Measured properties

- MnTiO3 (MnTiO3 II (corundum structure), high-pressure phase quenched to ambient): Néel temperature (experimental) 24 K
- NdS: Néel temperature (experimental) 8 K
- NpPt3 (sample 2, resistivity kink): Néel temperature (experimental) 30 K
- TbNiGe (Pnma, TiNiSi type): Néel temperature (experimental) 18.5 K
- PrNiO3 (orthorhombic perovskite, first-order, coincides with insulator-metal transition, approximate): Néel temperature (experimental) 130 K
- HoFeO3 (Pnma, ordering of Ho sublattice): Néel temperature (experimental) 6.5 K
- La5Re3CoO16 (pillared perovskite, antiferromagnetic stacking of ferrimagnetic planes): Néel temperature (experimental) 33 K
- CsNiBr3 (upper of two transitions): Néel temperature (experimental) 14.2 K